Values from experiment

Measurements on GaS (film, face-centred cubic, free-standing film annealed at 450 C) yield a unit cell of a = 5.5 Å.
By experiment, one obtains for CsMnF4(H2O)2 (C2/c setting, 298 K) a unit cell of a = 11.91 Å, b = 6.6 Å, c = 9.32 Å.
By experiment, one obtains for V8C7 (P4332, ordered cubic superstructure, ordered, doubled B1 cell, 298 K) a unit cell of a = 8.33 Å.
By experiment, one obtains for Y2Co7B3 (P6/mmm, 298 K) a unit cell of c = 12.89 Å.
Measurements on FeSi2 (P4/mmm, α) yield a unit cell of c = 5.13 Å.
By experiment, one obtains for Rb (Im-3m, bcc) a unit cell of a = 5.58 Å.
Measurements on Sb (298 K) yield a unit cell of a = 4.31 Å, c = 11.27 Å.
Measurements on PtF6 (cubic high-temperature) yield a unit cell of a = 6.21 Å.
Measurements on ZrCuGe (orthorhombic, Pbnm setting) yield a unit cell of a = 7.38 Å, b = 6.55 Å, c = 4 Å.
By experiment, one obtains for Ca2SiO4 (β, larnite) a unit cell of a = 5.51 Å, b = 6.76 Å, c = 9.31 Å.
By experiment, one obtains for Ca6Al2(OH)12(SO4)3(H2O)26 (P31c, ettringite) a unit cell of a = 11.23 Å, c = 21.48 Å.
Measurements on Ti2Sn (NiAs type) yield a unit cell of a = 4.65 Å.
By experiment, one obtains for CO2 (Pa-3, pyrite type) a unit cell of a = 5.63 Å.
By experiment, one obtains for BaSm0.5Nb0.5O3 (Pm-3m, cubic perovskite) a unit cell of a = 4.25 Å.
By experiment, one obtains for ZrC0.957 (Fm-3m, NaCl type, 975 K) a unit cell of a = 4.7 Å.
Measurements on BaCeO3 (perovskite type) yield a unit cell of a = 4.4 Å.